Measured properties

In the laboratory, NH4Sb2F7 (P21/c, monoclinic) shows a density of 3.719 g/cm³. In the laboratory, Ag2S (acanthite) shows a density of 7.326 g/cm³. In the laboratory, As (grey metallic (rhombohedral)) shows a density of 5.72 g/cm³. In the laboratory, NaCrSi2O6 (C2/c, kosmochlor, calculated from X-ray cell) shows a density of 3.6 g/cm³. According to lab measurements, PbFe12O19 has a density of 5.66 g/cm³. According to lab measurements, Bi2Te3 has a density of 7.642 g/cm³. According to lab measurements, CaS (Fm-3m, oldhamite, calculated from X-ray cell) has a density of 2.59 g/cm³. In the laboratory, PbCrO4 (crocoite, printed as specific gravity) shows a density of 6 g/cm³.